Ba3ZnNb1.875Sb0.125O9 (ceramic, at 4.8 GHz) by measurement -> static permittivity 35.7
MnTe (hexagonal, unpolarised light, 300 K) by measurement -> static permittivity 19.3
BaTiO3 (ceramic, laminate, 0.05 wt% MnO, 0.10 wt% SiO2, 0.388 wt% BaO added) by measurement -> static permittivity 2350
Ca0.99Mg0.01SiO3 (ceramic, at microwave frequency) by measurement -> static permittivity 6.5
Ca0.65La0.35Ti0.65Al0.35O3 (ceramic, undoped, at microwave frequency) by measurement -> static permittivity 41
La2O3 (film) by measurement -> static permittivity 26.8
C (Fd-3m, diamond, low infrared) by measurement -> static permittivity 5.7
Al2SiO5 (Pnnm, andalusite) by measurement -> static permittivity 8.28
CsBr (Pm-3m, CsCl type) by measurement -> static permittivity 6.66
Al2O3 (film, 50 nm film, atomic layer deposited at 100 C) by measurement -> static permittivity 6.7
Ba2Ti9O20 (ceramic, approximate, microwave dielectric) by measurement -> static permittivity 40
TiO2 (P42/mnm, rutile, at about 100 MHz, in the basal plane) by measurement -> static permittivity 89
BaLa4Ti4O15 (P-3c1, ceramic, microwave frequency, 98.4% dense) by measurement -> static permittivity 44.4
Mg2TiO4 (qandilite) by measurement -> static permittivity 12
CdSe by measurement -> static permittivity 9.5
ZrTiO4 (ceramic, at 7 GHz) by measurement -> static permittivity 42